Reported measurements

Researchers measured Zr (isothermal, 100 K) and found that its bulk modulus is 96.7 GPa.
When Pb (isothermal, converted from adiabatic elastic data, 595.6 K) is measured, the bulk modulus is 33.64 GPa.
When KF (cubic, derived from single-crystal elastic constants, 180 K) is measured, the bulk modulus is 33.6 GPa.
Researchers measured Cl2 (solid, pressure derivative assumed 5.2) and found that its bulk modulus is 11.7 GPa.
When KCl0.618Br0.382 (adiabatic, 298 K) is measured, the bulk modulus is 17.02 GPa.
Researchers measured Pt (Fm-3m, fcc, annealed, 298 K) and found that its bulk modulus is 280.8 GPa.
Researchers measured CaMoO4 (I41/a, powellite (scheelite type), K' fixed at 4) and found that its bulk modulus is 81.5 GPa.
Researchers measured KI (0 K) and found that its bulk modulus is 12.8 GPa.
When LiCl (Fm-3m, rock-salt) is measured, the bulk modulus is 36.9 GPa.
When Mg2SiO4 (polycrystal, wadsleyite (β), adiabatic, hydrous with 0.73 wt% H2O, finite strain fit, 298 K) is measured, the bulk modulus is 161.5 GPa.
When SiC (polycrystal, cubic, 293 K) is measured, the bulk modulus is 210 GPa.
Researchers measured CaSO4(H2O)2 (gypsum, adiabatic, aggregate average from single-crystal constants, 298 K) and found that its bulk modulus is 42 GPa.
Researchers measured BN (P63/mmc, h-BN) and found that its bulk modulus is 36 GPa.
Researchers measured TiB2 (P6/mmm, hexagonal, from single-crystal elastic constants) and found that its bulk modulus is 252 GPa.
Researchers measured GaFeO3 (Pna21, Pc2_1n) and found that its bulk modulus is 226 GPa.
When Mg2SiO4 (Pnma, forsterite, isothermal, 1700 K) is measured, the bulk modulus is 95 GPa.